| compound | Grüneisen parameter, lab-measured |
|---|---|
| Fe (bcc, from expansion, compressibility and heat capacity, 298 K) | 1.6 |